Laboratory data

composition & method & refractive index \\
\hline
GaAs (at 5000 nm) & experiment & 3.22 \\
Ni (film, at 660 nm, evaporated) & experiment & 2.06 \\
CaCO3 (at 431 nm, calcite, in the basal plane) & experiment & 1.68 \\
KAl3Si3O10(OH)2 (at 589 nm, muscovite, greatest principal value, 293 K) & experiment & 1.5977 \\
Ca2F2CO3 (at 589 nm, brenkite, middle principal value) & experiment & 1.59 \\
Pb4SiO6 (at 589 nm, α, greatest principal value) & experiment & 2.38 \\
SrClF (at 589 nm, tetragonal, in the basal plane) & experiment & 1.651 \\
LiNbO3 (at 1064 nm, in the basal plane) & experiment & 2.24 \\
Nd0.05Gd0.95Al3(BO3)4 (at 589.3 nm, in the basal plane, 376 K) & experiment & 1.7768 \\
C (diamond) & experiment & 2.424 \\
BaHAsO4(H2O) (single value) & experiment & 1.635 \\
ZnTe (at 589 nm) & experiment & 3.06 \\